{"formula": "Co3Pt (K1)", "source": "experimental", "magnetic anisotropy constant [MJ/m³]": 2}
{"formula": "BaMnZnFe16O27 (W-type hexagonal ferrite, 293 K)", "source": "experimental", "magnetic anisotropy constant [MJ/m³]": 0.19}
{"formula": "Mn0.19Ni0.17Fe2.64O4 (K1, 90 K)", "source": "experimental", "magnetic anisotropy constant [MJ/m³]": -0.014}
{"formula": "Ni0.58Mn0.17Fe2.25O4 (90 K)", "source": "experimental", "magnetic anisotropy constant [MJ/m³]": -0.0066}
{"formula": "Ni (Fm-3m, fcc)", "source": "experimental", "magnetic anisotropy constant [MJ/m³]": -0.0056}
{"formula": "Co (hexagonal, K1, 298 K)", "source": "experimental", "magnetic anisotropy constant [MJ/m³]": 0.45}
{"formula": "NiFe2O4 (spinel, 300 K)", "source": "experimental", "magnetic anisotropy constant [MJ/m³]": -0.0069}
{"formula": "Mn0.72Ga0.28 (I4/mmm, film, D0_22, uniaxial Ku, on Cr (001), 300 K)", "source": "experimental", "magnetic anisotropy constant [MJ/m³]": 1.5}
{"formula": "Co (P63/mmc, hcp, bulk magnetocrystalline anisotropy, 298 K)", "source": "experimental", "magnetic anisotropy constant [MJ/m³]": 0.41}
{"formula": "Mn1.4Fe1.6O4 (1.4 K)", "source": "experimental", "magnetic anisotropy constant [MJ/m³]": -0.04}
{"formula": "Ni0.488Fe0.512 (50 wt% Ni, 298 K)", "source": "experimental", "magnetic anisotropy constant [MJ/m³]": 0.0008}
{"formula": "Fe3O4 (magnetite, K1, cubic phase above Verwey transition)", "source": "experimental", "magnetic anisotropy constant [MJ/m³]": -0.013}
{"formula": "Sm0.5Y0.5FeO3 (orthorhombic perovskite, uniaxial perpendicular anisotropy Ku, 293 K)", "source": "experimental", "magnetic anisotropy constant [MJ/m³]": 0.0017}
{"formula": "Gd24Fe76 (amorphous, film, uniaxial Ku, perpendicular to film)", "source": "experimental", "magnetic anisotropy constant [MJ/m³]": 0.025}
{"formula": "MnFe2O4 (spinel, K1, cubic, 290 K)", "source": "experimental", "magnetic anisotropy constant [MJ/m³]": -0.004}
{"formula": "Ni0.3Zn0.45Fe2.25O4 (200 K)", "source": "experimental", "magnetic anisotropy constant [MJ/m³]": -0.016}